{"formula": "Si (donor (0/+), E65 level, tentative assignment, DLTS activation energy, for COH complex)", "source": "experimental", "defect level below the conduction band [eV]": 0.12}
{"formula": "Si (nitrogen-related deep level, before annealing, for N)", "source": "experimental", "defect level below the conduction band [eV]": 0.28}
{"formula": "Si (electron trap, Fe-related, slow cooled, float-zone, for Fe)", "source": "experimental", "defect level below the conduction band [eV]": 0.21}
{"formula": "SiC (P63mc, 1.6e+17 carriers per cm³, 4H, donor, compensated n-type, for N)", "source": "experimental", "defect level below the conduction band [eV]": 0.04}